Experimental results

Eu (5p, for Eu) by measurement -> core-level binding energy 22 eV
Hf (4d3/2, for Hf) by measurement -> core-level binding energy 220 eV
CuInS2 (powder, 2p3/2, for Cu) by measurement -> core-level binding energy 931.79 eV
ZnS (S 2p, C 1s = 285 eV reference, for S) by measurement -> core-level binding energy 162.1 eV
Al (2p, for Al) by measurement -> core-level binding energy 72.92 eV
Co (2p3/2 (L3), for Co) by measurement -> core-level binding energy 778 eV
Lu (5p, doublet not resolved, for Lu) by measurement -> core-level binding energy 28 eV
LaMnO3 (3p, Mn3+ component, for Mn) by measurement -> core-level binding energy 48.3 eV
Li2Si2O5 (polycrystal, monoclinic, O 1s, bridging oxygen, lower component, recovered after crystallization at 2.5 GPa, for O) by measurement -> core-level binding energy 531.87 eV
LaCoO3 (Co 2p3/2, for Co) by measurement -> core-level binding energy 779.8 eV
Al2O3 (film, Al 2p, ALD film, for Al) by measurement -> core-level binding energy 75.38 eV
Tl (4f5/2, for Tl) by measurement -> core-level binding energy 122.2 eV